Experimental results

As measured, CaSO4 (Cmcm, anhydrite (β)) is found to have a density of 2952 kg/m³.